## WC (whisker, along its axis)
Measured results
Young's modulus: 700 GPa

## Ti
Measured results
Young's modulus: 125 GPa

## Sr
Measured results
Young's modulus: 16 GPa

## Ti (in tension, approximate)
Measured results
Young's modulus: 101 GPa

## Cd (tension)
Measured results
Young's modulus: 55 GPa

## Fe (whisker)
Measured results
Young's modulus: 200 GPa

## B4C (ceramic, hot pressed)
Measured results
Young's modulus: 460 GPa

## SiC (ceramic, α)
Measured results
Young's modulus: 476 GPa

## MoSi2 (ceramic, about 5% porosity, sintered)
Measured results
Young's modulus: 407 GPa

## Cu (oxygen-free copper, 99% Cu)
Measured results
Young's modulus: 120 GPa

## Gd2O3 (porosity 3.47%, 273 K)
Measured results
Young's modulus: 142 GPa

## Ag (fcc, average)
Measured results
Young's modulus: 76 GPa

## Gd (P63/mmc, hcp)
Measured results
Young's modulus: 56 GPa

## TiSi
Measured results
Young's modulus: 215 GPa

## NbB2 (P6/mmm, ε, AlB2 type)
Measured results
Young's modulus: 637 GPa

## Al2O3 (R-3c, polycrystal, alpha, 773 K)
Measured results
Young's modulus: 395 GPa